{"formula": "Co (ideal, residual resistivity subtracted, 160 K)", "source": "measured", "resistivity [μΩ cm]": 2.26}
{"formula": "Ag0.998Au0.002 (293 K)", "source": "measured", "resistivity [μΩ cm]": 1.77}
{"formula": "Ba (bcc, 293 K)", "source": "measured", "resistivity [μΩ cm]": 35.9}
{"formula": "CrB (orthorhombic)", "source": "measured", "resistivity [μΩ cm]": 69}
{"formula": "Cu (conductivity, 273 K)", "source": "measured", "resistivity [μΩ cm]": 1.54}
{"formula": "Ru (residual resistivity subtracted, 200 K)", "source": "measured", "resistivity [μΩ cm]": 4.38}
{"formula": "Pd2Si (film, thin film formed by beam-annealing metal on silicon)", "source": "measured", "resistivity [μΩ cm]": 37}
{"formula": "Pt0.75Ir0.25 (293 K)", "source": "measured", "resistivity [μΩ cm]": 33}
{"formula": "K (bcc, 293 K)", "source": "measured", "resistivity [μΩ cm]": 7.6}
{"formula": "Cu (annealed, 90 K)", "source": "measured", "resistivity [μΩ cm]": 0.3}
{"formula": "Nb0.705Sn0.295 (vapour-deposited strip, Tc 18.3 K, 300 K)", "source": "measured", "resistivity [μΩ cm]": 81}
{"formula": "Cd (P63/mmc, in the basal plane, 293 K)", "source": "measured", "resistivity [μΩ cm]": 6.82}
{"formula": "Au (polycrystal, wire, given as conductivity, 288 K)", "source": "measured", "resistivity [μΩ cm]": 2.16}
{"formula": "Mg (ideal, residual resistivity subtracted, 80 K)", "source": "measured", "resistivity [μΩ cm]": 0.55}
{"formula": "Pt0.826Rh0.174 (thermocouple alloy, 10 wt% Rh)", "source": "measured", "resistivity [μΩ cm]": 20}
{"formula": "C8FeCl3 (conductivity, stage 1, in the basal plane, 300 K)", "source": "measured", "resistivity [μΩ cm]": 9.09}
{"formula": "Au3Cu (Fm-3m, disordered fcc (A1), phonon part only, residual resistivity subtracted, 298 K)", "source": "measured", "resistivity [μΩ cm]": 2.3}
{"formula": "VN (fcc)", "source": "measured", "resistivity [μΩ cm]": 86}
{"formula": "W (2073 K)", "source": "measured", "resistivity [μΩ cm]": 60.06}
{"formula": "Co (1200 K)", "source": "measured", "resistivity [μΩ cm]": 69.11}
{"formula": "Fe0.156Ni0.844 (300 K)", "source": "measured", "resistivity [μΩ cm]": 14.2}
{"formula": "Pt (293 K)", "source": "measured", "resistivity [μΩ cm]": 11.4}
{"formula": "Ir (conductivity, rounded to integer)", "source": "measured", "resistivity [μΩ cm]": 5}
{"formula": "Pt0.915W0.085 (nominal 8% W, taken as weight percent, 293 K)", "source": "measured", "resistivity [μΩ cm]": 68}
{"formula": "Cs (bcc, 298 K)", "source": "measured", "resistivity [μΩ cm]": 20.29}
{"formula": "Sc (hcp)", "source": "measured", "resistivity [μΩ cm]": 61}
{"formula": "Ti (residual resistivity subtracted, 295 K)", "source": "measured", "resistivity [μΩ cm]": 43.1}
{"formula": "Ni2B (298 K)", "source": "measured", "resistivity [μΩ cm]": 14}
{"formula": "Ni (99+% purity)", "source": "measured", "resistivity [μΩ cm]": 7}
{"formula": "Ti (polycrystal, as-cast, 77.3 K)", "source": "measured", "resistivity [μΩ cm]": 5.22}
{"formula": "Cu3Al2", "source": "measured", "resistivity [μΩ cm]": 13.4}
{"formula": "WSi2 (I4/mmm, tetragonal, MoSi2 type)", "source": "measured", "resistivity [μΩ cm]": 38.2}